compound, source, defect level below the conduction band [eV]
"GaP (deep donor, for O)", experimental, 0.9